Ge13Lu3Ru4
Band gap: 0 eV

cesium germanium iodide
Band gap: 1.6 eV

Cu2PbGeS4
Band gap: 1.55 eV

Ti5Ge3
Band gap: 0 eV